Measured properties

Researchers measured BaTh(VO4)2 (monoclinic, along b, 298 K) and found that its linear thermal expansion coefficient is 4.4 10⁻⁶/K.
When AlN (wurtzite, along a) is measured, the linear thermal expansion coefficient is 5.3 10⁻⁶/K.
When Ru (P63/mmc, hcp, in the basal plane) is measured, the linear thermal expansion coefficient is 7.2 10⁻⁶/K.
Researchers measured Mg2Al4Si5O18 (ceramic, cordierite, textured, extruded from talc and kaolin, fired at 1400 C, along perpendicular to extrusion, 298 to 1273 K) and found that its linear thermal expansion coefficient is 1.9 10⁻⁶/K.
Researchers measured FeTe2 (along b, 400 K) and found that its linear thermal expansion coefficient is 48 10⁻⁶/K.
When Zr (P63/mmc, hcp α, average over directions) is measured, the linear thermal expansion coefficient is 6.7 10⁻⁶/K.
When SiO2 (amorphous, fused quartz glass, 373 to 773 K) is measured, the linear thermal expansion coefficient is 0.58 10⁻⁶/K.
Researchers measured Tm (P63/mmc, hcp, average over directions) and found that its linear thermal expansion coefficient is 13 10⁻⁶/K.
When Al4.78Si1.22O9.61 (mullite, undoped fused-mullite, x = 0.39, along a, 573 to 1173 K) is measured, the linear thermal expansion coefficient is 4.1 10⁻⁶/K.
When KIO4 (I41/a, powder, scheelite, along c, 303 K) is measured, the linear thermal expansion coefficient is 57 10⁻⁶/K.
Researchers measured Cr2AlC (211 MAX phase, along a) and found that its linear thermal expansion coefficient is 13 10⁻⁶/K.
Researchers measured HfB2 (hexagonal) and found that its linear thermal expansion coefficient is 6.3 10⁻⁶/K.
When YBa2Cu3O6.95 (along a, 150 to 300 K) is measured, the linear thermal expansion coefficient is 5.2 10⁻⁶/K.
Researchers measured YPO4 (I41/amd, zircon, along c, 293 to 1293 K) and found that its linear thermal expansion coefficient is 6 10⁻⁶/K.
When Zr (polycrystal, random orientation, 293 K) is measured, the linear thermal expansion coefficient is 5.9 10⁻⁶/K.
Researchers measured Y2Mo3O12 (1 mol% Ce3+ doped, after release of crystal water) and found that its linear thermal expansion coefficient is -9.2 10⁻⁶/K.
Researchers measured ZrO2 (P42/nmc, tetragonal, along a, 1423 to 2023 K) and found that its linear thermal expansion coefficient is 12 10⁻⁶/K.
When Al2O3 (ceramic, not stated whether mean up to T, 773 K) is measured, the linear thermal expansion coefficient is 7.6 10⁻⁶/K.
When Bi (288 K) is measured, the linear thermal expansion coefficient is 13 10⁻⁶/K.
When Al (polycrystal, commercial purity (1100), 293 to 473 K) is measured, the linear thermal expansion coefficient is 25 10⁻⁶/K.
When Cd (along c, 93 to 133 K) is measured, the linear thermal expansion coefficient is 59 10⁻⁶/K.
Researchers measured RbNaCaTh(Si8O20) (tetragonal, along c, 1173 K) and found that its linear thermal expansion coefficient is 9.8 10⁻⁶/K.
Researchers measured Lu2O3 (Ia-3, C-type rare earth, approximate common value for several sesquioxides, 933 to 1803 K) and found that its linear thermal expansion coefficient is 9.4 10⁻⁶/K.
When Er2(MoO4)3 (orthorhombic, along a, 298 to 1073 K) is measured, the linear thermal expansion coefficient is -11 10⁻⁶/K.